{"formula": "Rb4Cu8Ge3S12 (cubic)", "source": "measured", "unit cell": "a = 17.511 Å"}
{"formula": "KVF4 (orthorhombic, 298 K)", "source": "measured", "unit cell": "a = 7.596 Å, b = 7.738 Å, c = 12.28 Å"}